Laboratory data

[measured] Y3Ga5O12 (Ia-3d, garnet, 298 K): band gap = 6.6 eV
[measured] Si (Fd-3m, diamond, indirect, 0 K): band gap = 1.2 eV
[measured] B (γ (orthorhombic)): band gap = 2.1 eV
[measured] Si (high purity, 298 K): band gap = 1.1 eV
[measured] CsZnErTe3 (approximate value): band gap = 2.1 eV
[measured] Al0.2Ga0.8As (on GaAs substrate): band gap = 1.7 eV
[measured] In0.52Al0.48As (lattice-matched to InP): band gap = 1.5 eV
[measured] K2ZnSn2Se6 (tetragonal): band gap = 1.7 eV
[measured] CdS (approximate): band gap = 2.4 eV
[measured] Al0.48In0.52As (lattice-matched to InP, 300 K): band gap = 1.5 eV
[measured] Cu2O (cubic, direct, parity-forbidden, 4.2 K): band gap = 2.2 eV
[measured] MgSe (F-43m, zinc blende, 300 K): band gap = 4.0 eV
[measured] SnSe (orthorhombic, indirect, 77 K): band gap = 0.9 eV
[measured] MgO (Fm-3m, rocksalt, approximate value): band gap = 7.5 eV
[measured] GaSe (hexagonal layered, direct): band gap = 2.0 eV
[measured] BN (cubic, indirect): band gap = 6.4 eV
[measured] NaCl: band gap = 8.9 eV
[measured] CdTe (F-43m, zincblende): band gap = 1.5 eV
[measured] GaP (0 K): band gap = 2.3 eV
[measured] ZnS (β): band gap = 3.7 eV
[measured] GaAs (F-43m, zincblende): band gap = 1.4 eV
[measured] AlAs (F-43m, zincblende, indirect, 298 K): band gap = 2.2 eV
[measured] HgGa2S4 (defect chalcopyrite, photoelectric): band gap = 2.8 eV
[measured] CuGaSe2 (film, solar cell absorber layer): band gap = 1.7 eV
[measured] AgCl (indirect): band gap = 3.3 eV
[measured] SiC (6H, approximate value): band gap = 3.0 eV
[measured] BN (film, hexagonal, direct band-to-band, approximate, photocurrent excitation spectroscopy, 298 K): band gap = 6.4 eV
[measured] GaAs0.84P0.16 (film, direct, n~1e17 cm-3, optical, 295 K): band gap = 1.6 eV
[measured] Xe (solid, exciton absorption series limit, 4.2 K): band gap = 9.3 eV
[measured] GaP (indirect, 0 K): band gap = 2.3 eV
[measured] Sr3(SnOSe3)(CO3) (orthorhombic): band gap = 3.5 eV
[measured] GaAs (n-type, 298 K): band gap = 1.4 eV